Reported measurements

## YSi
Experimental results
melting point: 1870 °C

## S2Cl2
Experimental results
melting point: -80 °C

## Br(OSO2F)3
Experimental results
melting point: 59 °C

## Na2SO3 (P-3)
Experimental results
melting point: 911 °C

## VO (cubic, defect NaCl type)
Experimental results
melting point: 1790 °C

## CrO3 (196 C also reported)
Experimental results
melting point: 187 °C

## Sm4GaS5 (incongruent)
Experimental results
melting point: 1090 °C

## Cu (triple point temperature)
Experimental results
melting point: 1080 °C

## Ba2V2O7
Experimental results
melting point: 986 °C

## Mg2SiO4 (forsterite)
Experimental results
melting point: 1860 °C

## LiTaO3 (R3c, stoichiometric)
Experimental results
melting point: 1650 °C

## Lu2SiO5 (C2/c, monoclinic C)
Experimental results
melting point: 2050 °C

## TlIn(MoO4)2
Experimental results
melting point: 860 °C

## OsO4
Experimental results
melting point: 42 °C

## Cu2FeSn3S8
Experimental results
melting point: 831 °C

## La2C3
Experimental results
melting point: 1430 °C